Q: What elastic constant C44 has been measured for Si3N4 (amorphous, film, isotropic PECVD film, 497 nm thick, density 2.5 g/cm3)?
A: 56 GPa.